composition, source, Curie-Weiss temperature [K]
"Pr0.71Ca0.29MnO3 (Curie-Weiss fit to high-temperature susceptibility, phase-separated state)", measured, 105
(Pd0.75Ag0.25)0.99Fe0.01, measured, 7.5
"MnTe (P63/mmc, B8)", measured, -584
"(Rh0.7Pd0.3)0.99Fe0.01 (Fm-3m, fcc, matrix susceptibility subtracted)", measured, -2
"TmAs (Fm-3m, NaCl type)", measured, -2
GdNiIn (Fe2P type), measured, 80
"La0.95Ba0.05Mn0.95Ti0.05O3 (cubic perovskite, approximate, high-temperature modification)", measured, 230
"CeP (Fm-3m, NaCl type)", measured, 6.5
"PrRh4Sb9Sn3 (Im-3, filled skutterudite, fitted over 100-200 K)", measured, -19.3
"FeO (Fm-3m, NaCl type)", measured, -190
DyNi2Si2, measured, -4
"NdMn0.42Ge2 (Cmcm, CeNiSi2 type)", measured, -23.5
MnAs0.75Sb0.25, measured, 368
"Ba4Ir3O10 (monoclinic, along a, 100 to 350 K)", measured, -766
"Bi0.5Ba0.25Pb0.25Fe0.5Mn0.25Ti0.25O3 (ceramic, double perovskite)", measured, -164
"GdPdSn (Pnma, TiNiSi type)", measured, -27
Ca2Fe2O5 (Pnma), measured, -615
"GdBa2Cu3O7 (orthorhombic YBa2Cu3O7 type, as prepared, oxygen content 7-y)", measured, -2
"ErBi (Fm-3m, NaCl type)", measured, -6
NiSO4 (fit 288-790 K with temperature-independent term 425e-6 subtracted), measured, -20
"DyNiSi2 (Cmcm, CeNiSi2 type)", measured, -12
ErIr2Si2, measured, -27
EuO, measured, 79
Rh0.995Fe0.005 (from excess susceptibility of dilute Fe), measured, -10